## Au(OH)3 (precipitated, 298.15 K)
Experimental results
formation enthalpy: -101.5 kcal/mol

## MnS (precipitated solid, 291 K)
Experimental results
formation enthalpy: -47 kcal/mol

## ZnI2 (298 K)
Experimental results
formation enthalpy: -49.72 kcal/mol

## Mn4N (ε, 298 K)
Experimental results
formation enthalpy: -30.5 kcal/mol

## ZrSi (orthorhombic)
Experimental results
formation enthalpy: -35.4 kcal/mol

## Tl2O3 (298 K)
Experimental results
formation enthalpy: -97.5 kcal/mol

## Mn5N2 (298 K)
Experimental results
formation enthalpy: -58 kcal/mol

## MnCO3
Experimental results
formation enthalpy: -210.84 kcal/mol

## MnCO3 (amorphous, precipitated, from calorimetric data)
Experimental results
formation enthalpy: -207 kcal/mol

## KAl(SO4)2(H2O) (298 K)
Experimental results
formation enthalpy: -667.5 kcal/mol

## Mg2SiO4
Experimental results
formation enthalpy: -520 kcal/mol

## CaO
Experimental results
formation enthalpy: -148 kcal/mol